Measured properties

Experiments find that BCl3 has a melting point of -108 °C. Experiment gives GaS (hexagonal (lamellar)) a melting point of 962 °C.